Experimental results

C (Fd-3m, diamond, wavelength not stated; infrared window material) | experimental | refractive index 2.42
C (at 550 nm, graphite) | experimental | refractive index 2.52
NH4NiPO4(H2O)6 (at 589 nm, middle principal value) | experimental | refractive index 1.53
Ge (long-wave infrared, 298 K) | experimental | refractive index 4
Na2SO3 (at 589 nm, hexagonal, in the basal plane) | experimental | refractive index 1.565
KNa2Al4(B2O5)3Cl3(H2O)13 (at 589 nm, satimolite, greatest principal value) | experimental | refractive index 1.553
AlAs (F-43m, sphalerite, far infrared, below TO phonon (static), 298 K) | experimental | refractive index 3.2
Si (at 10000 nm, 500 K) | experimental | refractive index 3.4524